Experimental results

- Er (residual resistivity subtracted, 295 K): resistivity (experimental) 81 μΩ cm
- Re (hcp, 293 K): resistivity (experimental) 19.3 μΩ cm
- Ag (298 K): resistivity (experimental) 1.56 μΩ cm
- Li (electrical conductivity, 298 K): resistivity (experimental) 9.26 μΩ cm